Reported measurements

Measurements on NaAl3Si3O10(OH)2 (paragonite, ordered, 298 K) yield a formation enthalpy of -5950 kJ/mol.
By experiment, one obtains for Cr2O3 (eskolaite, 298 K) a formation enthalpy of -1130 kJ/mol.
By experiment, one obtains for Na2B4O7 (amorphous) a formation enthalpy of -3260 kJ/mol.
Measurements on Mo2S3 yield a formation enthalpy of -407 kJ/mol.
By experiment, one obtains for Co(NH3)6(NO3)3 a formation enthalpy of -1330 kJ/mol.
By experiment, one obtains for CeN (298 K) a formation enthalpy of -327 kJ/mol.
By experiment, one obtains for HgS (cinnabar, 298.15 K) a formation enthalpy of -54 kJ/mol.
By experiment, one obtains for Hg2Cl2 (calomel, tetragonal, 298 K) a formation enthalpy of -265 kJ/mol.
Measurements on Ta2N (hexagonal, 298 K) yield a formation enthalpy of -272 kJ/mol.
Measurements on P (white, relative to red phosphorus, 298 K) yield a formation enthalpy of 18 kJ/mol.
Measurements on SiI4 yield a formation enthalpy of -192 kJ/mol.
Measurements on MgLa (298 K) yield a formation enthalpy of -24 kJ/mol.
Measurements on BeCl2 (standard enthalpy, from Born-Haber cycle data) yield a formation enthalpy of -512 kJ/mol.
By experiment, one obtains for Na3VO4 (hexagonal) a formation enthalpy of -1760 kJ/mol.
By experiment, one obtains for KF (298 K) a formation enthalpy of -569 kJ/mol.
By experiment, one obtains for Ca3Fe2Si3O12 (andradite, 298 K) a formation enthalpy of -5760 kJ/mol.
Measurements on Ti2O3 (298 K) yield a formation enthalpy of -1520 kJ/mol.
Measurements on H5IO6 (monoclinic) yield a formation enthalpy of -762 kJ/mol.
Measurements on UOCl2 (298 K) yield a formation enthalpy of -1070 kJ/mol.
Measurements on NaH (298 K) yield a formation enthalpy of -56 kJ/mol.
By experiment, one obtains for CdSe (α, second law evaluation, 298.15 K) a formation enthalpy of -144 kJ/mol.
By experiment, one obtains for As2O5 (298 K) a formation enthalpy of -920 kJ/mol.
By experiment, one obtains for Fe2O3 a formation enthalpy of -793 kJ/mol.
Measurements on KAl3Si3O10(OH)2 (muscovite, 298.15 K) yield a formation enthalpy of -5980 kJ/mol.
By experiment, one obtains for Cu2O (298 K) a formation enthalpy of -170 kJ/mol.
By experiment, one obtains for Ni0.65Al0.35(NO3)0.21(CO3)0.07(OH)2(H2O)0.42 (layered double hydroxide) a formation enthalpy of -942 kJ/mol.
Measurements on ZrC yield a formation enthalpy of -192 kJ/mol.
Measurements on RbCl (298 K) yield a formation enthalpy of -430 kJ/mol.
Measurements on Sc2(SO4)3 yield a formation enthalpy of -3690 kJ/mol.
By experiment, one obtains for S (monoclinic, relative to rhombic S, 298.15 K) a formation enthalpy of 0.33 kJ/mol.
By experiment, one obtains for Be(OH)2 (β, 298.15 K) a formation enthalpy of -906 kJ/mol.
Measurements on TlOH (298 K) yield a formation enthalpy of -239 kJ/mol.